Experimental results

PbSO4 (at 589 nm, anglesite, single listed index) by measurement -> refractive index 1.9
Zn2PO4OH (at 589 nm, greatest principal value) by measurement -> refractive index 1.7
BeMg3Al8O16 (at 589 nm, taaffeite, least principal value) by measurement -> refractive index 1.7
Cr (film, at 1100 nm, typical value for PVD metal) by measurement -> refractive index 4.5
SrSO4 (at 589 nm, celestine, greatest principal value) by measurement -> refractive index 1.6
ZnPbSiO4 (at 589 nm, middle principal value) by measurement -> refractive index 1.9
MgSO4(H2O)6 (at 589 nm, greatest principal value) by measurement -> refractive index 1.5
MgO (at 656 nm, 296 K) by measurement -> refractive index 1.7
MgF2 (at 10000 nm, in the basal plane) by measurement -> refractive index 1.2
K3Li2Nb5O15 (film, at 632.8 nm, epitaxial sputtered film) by measurement -> refractive index 2.3
MgO (at 1319 nm) by measurement -> refractive index 1.7
CaAl2(CO3)2(OH)4(H2O)3 (at 589 nm, alumohydrocalcite, triclinic) by measurement -> refractive index 1.6
Y2O3 (at 5000 nm) by measurement -> refractive index 1.9
Al2SiO4F1.654(OH)0.346 (at 589 nm, topaz, greatest principal value) by measurement -> refractive index 1.6
LiNbO3 (at 589 nm, mean of highest and lowest indices) by measurement -> refractive index 2.2
LiNbO3 (at 532 nm, in the basal plane) by measurement -> refractive index 2.3
C (Fd-3m, diamond, infrared transparent range) by measurement -> refractive index 2.4
NaFePO4 (at 589 nm, maricite, least principal value) by measurement -> refractive index 1.7
CaAl4O7 (at 589 nm, monoclinic, greatest principal value) by measurement -> refractive index 1.7
SiC (at 619.9 nm, hexagonal, in the basal plane) by measurement -> refractive index 2.6
GaP (long-wavelength electronic limit n_inf, extrapolated) by measurement -> refractive index 3
FeO(OH) (at 589 nm, lepidocrocite, middle principal value) by measurement -> refractive index 2.2
As2Se3 (amorphous, at 1550 nm) by measurement -> refractive index 2.8
PbO (Pbcm, at 671 nm, massicot (orthorhombic), middle principal value) by measurement -> refractive index 2.6
Ge (at 70175 nm) by measurement -> refractive index 4
RbGa(SO4)2(H2O)12 (at 486.1 nm, alum) by measurement -> refractive index 1.5
Fe2TiO5 (at 589 nm, pseudobrookite, least principal value) by measurement -> refractive index 2.4
LiTaO3 (at 488 nm) by measurement -> refractive index 2.2
AgCl (at 589 nm, cerargyrite) by measurement -> refractive index 2.1
FeWO4 (at 589 nm, least principal value) by measurement -> refractive index 2.3
BaF2 (film, visible) by measurement -> refractive index 1.4
Sr9Mg(PO3OH)(PO4)6 (R3c, at 589 nm, strontiowhitlockite, natural mineral with some Ca, Ba, Mn, Fe, along c) by measurement -> refractive index 1.6